Cu₂BaSnSe₂S₂ is known to have a forbidden gap of 1.63 eV.

How wide is the forbidden gap in copper aluminium diselenide (CuAlSe₂)? It's 2.67 eV.